Measured properties

- CuSbS2 (thermally treated, after in vacuo surface cleaning, residual Na and oxide): work function (experimental) 4.73 eV
- Zn: work function (experimental) 4.4 eV
- CaO (thermionic cathode material): work function (experimental) 1.78 eV
- Eu2O3 (effective thermionic work function at T, 1850 K): work function (experimental) 3.5 eV
- Tb: work function (experimental) 3.4 eV
- Ru (P63/mmc, (10-10) face, hcp): work function (experimental) 5.14 eV
- Tl (P63/mmc, hcp): work function (experimental) 3.76 eV
- SnO2 (film, 7.5% Mg-doped, spin-coated): work function (experimental) 5.47 eV
- Nd (mean of literature values, surface cleanliness less certain): work function (experimental) 3.3 eV
- Al (highly outgassed): work function (experimental) 4.36 eV
- K (approximate): work function (experimental) 2.25 eV
- Re (polycrystal, preferred literature value): work function (experimental) 4.95 eV
- Pt (polycrystal, fcc): work function (experimental) 5.5 eV
- W ((112) face): work function (experimental) 4.69 eV
- CaO (thermionic): work function (experimental) 1.6 eV
- Cd (average value): work function (experimental) 4.1 eV